Table 7. Band gap of some solids
Material	Eg (eV)
molybdenum ditelluride (MoTe2)	1.0
AgTe	0.73